Dy0.8Ho0.2Al2 (average per rare-earth atom) | lab-measured | effective paramagnetic moment 10.5 μB
NiF2 (for Ni, 293 K) | lab-measured | effective paramagnetic moment 2.85 μB